Laboratory data

AlAs (F-43m, zincblende, to NiAs structure; equilibrium value, midpoint of large hysteresis (±5 GPa)) | measured | transition pressure 7 GPa
Ge (Fd-3m, α (cF8, diamond), to β, tI4 β-Sn type) | measured | transition pressure 11 GPa
Ca (Pm-3m, cP1, Po type (simple cubic), to tP8, 298 K) | measured | transition pressure 119 GPa
SrH2 (Pnma, cotunnite, to Ni2In structure) | measured | transition pressure 10 GPa
PbS | measured | transition pressure 2.4203 GPa
FeSiO3 (P21/c, polycrystal, clinoferrosilite P21/c, to C2/c structure, approximate, reversible) | measured | transition pressure 1.85 GPa
CaGeO3 (garnet, to perovskite, 1273 K) | measured | transition pressure 6.2 GPa
Fe (approximate, structural transition, 298 K) | measured | transition pressure 14 GPa
AgNO3 (II-III transition, 373 K) | measured | transition pressure 3.4323 GPa
CaCO3 (R-3c, calcite (CaCO3-I), to monoclinic CaCO3-II, on compression, 298 K) | measured | transition pressure 1.6 GPa
PuSb (Fm-3m, NaCl type, to CsCl type, 298 K) | measured | transition pressure 18 GPa
Fe (Im-3m, α (bcc), to hcp ε phase, under shock) | measured | transition pressure 12.86 GPa